compound	density (experimental) [g/cm³]
MnO2 (polianite (pyrolusite))	5